PrFe₄P₁₂ is a metal ($E_g$ = 0 eV).

The valence and conduction bands of copper iron tin sulphide (Cu₂FeSnS₄) are separated by 1.5 eV.

$E_g$(FeAsSe) = 0.6 eV.

How wide is the energy gap in iron disilicide? It's approximately 0.85 eV.